## AlN (ceramic, sintered, density 3.25 g/cm3, 298 K)
Experimental results
Young's modulus: 330 GPa

## Ti (polycrystal, metal wire)
Experimental results
Young's modulus: 132 GPa

## BeO (ceramic, 99.5% beryllia, about 95% dense)
Experimental results
Young's modulus: 345 GPa

## Ti (P63/mmc, polycrystal, alpha (hcp), commercial purity, 473 K)
Experimental results
Young's modulus: 92 GPa